MgSiO3 (enstatite (orthorhombic)) by measurement -> elastic constant C23 53 GPa
Mg1.84Fe0.16SiO4 (olivine, olivine, 92% forsterite, 298 K) by measurement -> elastic constant C23 76 GPa
NaNH4SeO4(H2O)2 (293 K) by measurement -> elastic constant C23 10 GPa
NaAlSi2O6 (jadeite, 298 K) by measurement -> elastic constant C23 82 GPa
Mg0.8Fe0.2SiO3 (orthorhombic (bronzite)) by measurement -> elastic constant C23 46 GPa
Ni2SiO4 (olivine, 298 K) by measurement -> elastic constant C23 113 GPa
FeSO4(H2O)7 (monoclinic, unique axis along z) by measurement -> elastic constant C23 17 GPa
Mn2SiO4 (600 K) by measurement -> elastic constant C23 88 GPa
NH4LiSO4 (305.15 K) by measurement -> elastic constant C23 23 GPa
HIO3 (293 K) by measurement -> elastic constant C23 5.5 GPa
S (orthorhombic, 298 K) by measurement -> elastic constant C23 8 GPa